Experimental results

| composition | magnetic order, lab-measured |
|---|---|
| MnO2 (bc tetragonal) | antiferromagnetic |
| TmMnO3 (P63cm, hexagonal, Mn spins) | antiferromagnetic |
| MnAu2 (helicoidal noncollinear structure) | antiferromagnetic |
| Y0.9Ce0.1CoO3 | ferromagnetic |